compound	thermal conductivity (experimental) [W/(m K)]
Ba8Al15Si31 (lattice part, 298 K)	1.2
NbC0.759 (ceramic, sintered in vacuo at 2400 C, 300 K)	9.7
Ni (600 K)	65.6
Sn24P19.3Br2I6 (clathrate)	0.5
Au (99.999% pure, 83 K)	335
Ni0.78Cr0.22 (approximate, composition converted from wt%, 273 K)	12
Ge2Sb2Te5 (film, crystalline)	0.5
BeO (ceramic, density 2.92 g/cm3, 298 K)	286
Al2O3 (ceramic, sintered alumina, 573 K)	17.6
CoAs2.94Sb0.06 (Im-3, skutterudite, lattice part)	5.7
Pu (β, 423 K)	7.87
AlN (P63mc, ceramic, wurtzite)	180
SiC (F-43m, polycrystal, β, CVD, average of many lots)	306
Ba8Al16Si30 (type I clathrate, total, approximate, nominal composition, 298 K)	2
BeO (ceramic, 99.5% purity, 533 K)	112
Si3N4 (ceramic, hot-pressed 1800 °C, perpendicular to pressing direction, 3.5 wt% Y2O3 additive, 298 K)	93
MgO (polycrystal, 250 K)	58
Mg (99.6% pure, 773.15 K)	131.42
Mo (1273 K)	104
Ti (approximate, at unspecified elevated temperature)	17
Cu0.902Zn0.098 (α (fcc), 90-10 brass by weight, 473 K)	225
MgO (highest-purity specimen, 1200 K)	8
C (diamond, type IIa, 100 K)	10000
C (polycrystal, graphite, corrected to zero porosity, 873 K)	92.09
Mo (99.84% pure, 273 K)	137.23
Au (298 K)	297.1
Sb (highest-purity specimen, 300 K)	26
Si3N4 (P63/m, ceramic, β, textured ceramic, along the grain alignment direction (grains elongated along c))	155
Zn (573 K)	98.3
TiN0.99 (1300 K)	45.3
ThN (zone-melted, high density, 80.3 K)	67.74
Al2SiO5 (kyanite, 295 K)	14.18